Reported measurements

S | measured | bulk modulus 9.5 GPa
KCoF3 (Pm-3m, perovskite, isothermal, 298 K) | measured | bulk modulus 75.19 GPa
CaCO3 (R-3c, calcite, from measured elastic constants, 160 K) | measured | bulk modulus 70 GPa
Fe (α, bcc, from single-crystal elastic constants) | measured | bulk modulus 168.7 GPa
UN | measured | bulk modulus 203 GPa
Mg2SiO4 (spinel, VRH aggregate from single-crystal moduli, 298 K) | measured | bulk modulus 184 GPa
Ge (Fd-3m, diamond) | measured | bulk modulus 74.7 GPa
KCl (from single-crystal elastic constants, 200 K) | measured | bulk modulus 18.5 GPa
Al (approximate typical value) | measured | bulk modulus 75 GPa
MgO (cubic, from single-crystal elastic constants, 293 K) | measured | bulk modulus 153.3 GPa
ZrMo2 (Fd-3m, polycrystal, C15 Laves, sample with 5% Mo, corrected for porosity) | measured | bulk modulus 200.4 GPa
MgO (Birch-Murnaghan fit, 300 K) | measured | bulk modulus 160.2 GPa